composition & method & saturation magnetisation [T] \\
\hline
Eu1.0Lu2.0Ga0.6Fe4.4O12 (Ia-3d, film, garnet, 4piMs of bubble material) & experiment & 0.075 \\
Gd2.34Tb0.66Fe5O12 (Ia-3d, garnet, compensation point just below room temperature, strongly temperature sensitive) & experiment & 0.0137 \\
Gd2Fe17 (R-3m, Th2Zn17 type, 4.2 K) & experiment & 1.02 \\
CrO2 (film, epitaxial (100) film on TiO2(100), 10 K) & experiment & 0.754 \\